Reported measurements

[experimental] YSr2Cu2.78Fe0.01(SO4)0.21O7 (Pmmm, polycrystal, vs metallic Fe at RT; species B, fivefold pyramidal Cu(1) site, for Fe, 298 K): isomer shift = 0.14 mm/s
[experimental] Fe3O4 (powder, A site, relative to alpha-Fe, in used catalyst, for Fe, 77 K): isomer shift = 0.42 mm/s
[experimental] KMg2.6Fe0.6Al0.8Si3O10(OH)2 (mica, against Fe metal; tetrahedral Fe3+, 62% of area, for Fe, 298 K): isomer shift = 0.19 mm/s
[experimental] Na2TeO3 (against 125I/Cu, for Te, 80 K): isomer shift = 0.42 mm/s
[experimental] NaSn(OH)3 (relative to SnO2, for Sn, 77 K): isomer shift = 2.6 mm/s
[experimental] Fe4C (Fe4N type, against alpha-Fe; cube-face Fe site; ordered regions in aged martensite, for Fe, 80 K): isomer shift = 0.096 mm/s
[experimental] SnO (black, against SnO2, for Sn, 77 K): isomer shift = 2.7 mm/s
[experimental] Ca2.5Ce0.5Zr2Fe3O12 (garnet, relative to alpha-Fe, tetrahedral site T2, for Fe, 298 K): isomer shift = 0.19 mm/s
[experimental] C (polycrystal, diamond, vs alpha-Fe; dilute implanted 57Fe, tetrahedral interstitial site, CVD diamond, for Fe, 298 K): isomer shift = 0.07 mm/s
[experimental] SnTe (125Te, relative to ZnTe, for Te): isomer shift = 0.06 mm/s
[experimental] Fe0.632Ni0.343C0.025 (against alpha-Fe, high-field components, for Fe): isomer shift = 0.055 mm/s
[experimental] CaLaBaCu2.94Fe0.06O7 (P4/mmm, relative to metallic Fe at RT; doublet A, Fe at Cu(1) chain site, fourfold oxygen coordination, for Fe, 298 K): isomer shift = 0.1 mm/s
[experimental] Ni0.8Fe0.2H0.829 (fcc, relative to 57Co in Rh source at 4.2 K, for Fe, 4.2 K): isomer shift = 0.31 mm/s
[experimental] Fe0.65Mn0.262Al0.075C0.01Cu0.003 (polycrystal, fcc austenite, relative to alpha-Fe, mean of hyperfine field distribution, for Fe, 298 K): isomer shift = -0.26 mm/s
[experimental] CaZrTi0.8Nb0.6Fe0.6O7 (polycrystal, zirconolite, relative to metallic iron at 298 K, octahedral Fe site, for Fe, 298 K): isomer shift = 0.34 mm/s
[experimental] CuFe2S3 (cubanite, relative to stainless steel, for Fe, 300 K): isomer shift = 0.51 mm/s
[experimental] Eu2FeNbO7 (powder, distorted pyrochlore, relative to alpha-Fe; outer doublet, one of three Fe sites, for Fe, 298 K): isomer shift = 0.26 mm/s
[experimental] FeNb0.8W0.2O4 (Fe3+ doublet, relative to Rh matrix, for Fe, 300 K): isomer shift = 0.3 mm/s
[experimental] Fe2Mo (hexagonal Laves, relative to alpha-Fe, one of two values, for Fe, 298 K): isomer shift = -0.26 mm/s
[experimental] KFe3(SO4)2(OH)6 (powder, jarosite, relative to alpha-Fe; K-rich natural mineral, Aso mine, for Fe, 193 K): isomer shift = 0.43 mm/s
[experimental] ZnSb2O6 (ordonezite, relative to InSb, Sb5+, for Sb, 78 K): isomer shift = 9.1 mm/s